As measured, FeCl3C13.6 (stage 2 graphite intercalation compound, HOPG-based, c-axis oriented) is found to have a density of 2.36 g/cm³. As measured, I2 (listed as specific gravity) is found to have a density of 4.93 g/cm³. As measured, Ho (293 K) is found to have a density of 8.794 g/cm³. FeAl2(PO4)2(OH)2(H2O)6 (P-1, vauxite) was studied experimentally, and its density equals 2.4 g/cm³.